Experimental results

Experiment gives Pt (first term of two-exponential fit, for Pt, 1523 to 1998 K) an activation energy of diffusion of 260 kJ/mol.
Experiment gives Co (α, 5 atm hydrogen, for H, 673 to 823 K) an activation energy of diffusion of 49.4 kJ/mol.
Experiments find that Cd (for Ag, 453 to 573 K) has an activation energy of diffusion of 106.3 kJ/mol.
Experiments find that SrO (for Sr, 1723 to 1873 K) has an activation energy of diffusion of 448.8 kJ/mol.
Experiment gives Ag0.989Tl0.011 (polycrystal, for Ag, 913 to 1073 K) an activation energy of diffusion of 182.1 kJ/mol.
Experiment gives Fe (Fm-3m, γ (fcc), for Cu) an activation energy of diffusion of 255 kJ/mol.
Experiments find that GaAs (for Ag, 873 to 1273 K) has an activation energy of diffusion of 31.8 kJ/mol.
Experiment gives Pt (for H, 600 to 900 K) an activation energy of diffusion of 24.7 kJ/mol.
Experiments find that W (for Nb, 1578 to 2640 K) has an activation energy of diffusion of 577 kJ/mol.
Experiment gives Fe (γ, for Pd, 1373 to 1523 K) an activation energy of diffusion of 279 kJ/mol.
Experiments find that NiCr2O4 (for Cr) has an activation energy of diffusion of 317.8 kJ/mol.
Experiments find that ZnO (for Zn, 1183 to 1443 K) has an activation energy of diffusion of 309.8 kJ/mol.
Experiments find that Ag2S (for Ag, 553 to 673 K) has an activation energy of diffusion of 14.24 kJ/mol.
Experiment gives Ti (alpha, for Cr, along c, 875 to 1123 K) an activation energy of diffusion of 166 kJ/mol.
Experiment gives Zr (P63/mmc, α (hcp), for N) an activation energy of diffusion of 238.6 kJ/mol.
Experiments find that Fe (fcc, for Fe) has an activation energy of diffusion of 284.1 kJ/mol.
Experiment gives Nb (low hydrogen concentration, for H, 273 to 773 K) an activation energy of diffusion of 10.2 kJ/mol.
Experiments find that In2O3 (C-type, vacancy mechanism, for O) has an activation energy of diffusion of 190 kJ/mol.
Experiment gives CsBr (for Xe, 530 to 850 K) an activation energy of diffusion of 140 kJ/mol.
Experiments find that Ni0.948Nb0.052 (for Ni, 1303 to 1503 K) has an activation energy of diffusion of 260.4 kJ/mol.
Experiment gives Ge (representative literature value, for Ge) an activation energy of diffusion of 287 kJ/mol.
Experiment gives LiNbO3 (into X-cut crystal, for Tm, along a, 1273 to 1373 K) an activation energy of diffusion of 266 kJ/mol.
Experiments find that Fe (self-diffusion, for Fe) has an activation energy of diffusion of 240 kJ/mol.
Experiments find that Ta (low hydrogen concentration, for H, 253 to 673 K) has an activation energy of diffusion of 13.5 kJ/mol.